Values from experiment

In the laboratory, Li2SO4(H2O) (monoclinic, class 2, 298 K) shows a piezoelectric coefficient d16 of -2 pC/N.